Values from experiment

## Hg (β)
Measured results
Debye temperature: 93 K

## Si (Fd-3m, diamond)
Measured results
Debye temperature: 658 K

## Si (Fd-3m, diamond, low-temperature value, electronic part subtracted, calorimetric)
Measured results
Debye temperature: 647 K

## SnTe (calorimetric)
Measured results
Debye temperature: 130 K

## MnO (Fm-3m, B1)
Measured results
Debye temperature: 534 K

## Te
Measured results
Debye temperature: 180 K

## PbTe (Fm-3m, NaCl structure, from room-temperature elastic constants, elastic)
Measured results
Debye temperature: 160 K

## MgSiO3 (enstatite)
Measured results
Debye temperature: 719 K